In the laboratory, BaTiO3 (Pm-3m, cubic perovskite) shows a refractive index of 2.4.